compound, source, elastic constant C14 [GPa]
"TiSe2 (P-3m1, uncertainty nearly as large as value)", measured, 12
"CaCO3 (R-3c, calcite, 348 K)", measured, -20.58
"Hg (trigonal, solid mercury)", measured, 4.7
MgSiO3 (ilmenite), measured, -27